{"formula": "Ag (approximate, screened by interband transitions)", "source": "experimental", "bulk plasmon energy [eV]": 3.8}
{"formula": "Al (film)", "source": "experimental", "bulk plasmon energy [eV]": 13.9}
{"formula": "AlSb (298 K)", "source": "experimental", "bulk plasmon energy [eV]": 14.8}
{"formula": "C (polycrystal, graphite, pi+sigma plasmon)", "source": "experimental", "bulk plasmon energy [eV]": 27}
{"formula": "In (averaged over plasmon momenta, slightly above long-wavelength limit)", "source": "experimental", "bulk plasmon energy [eV]": 11}
{"formula": "Ag", "source": "experimental", "bulk plasmon energy [eV]": 3.76}
{"formula": "Ag (sharp low-energy loss peak)", "source": "experimental", "bulk plasmon energy [eV]": 3.78}
{"formula": "Sn (polycrystal, β, approximate peak position, 0.8 eV resolution)", "source": "experimental", "bulk plasmon energy [eV]": 14}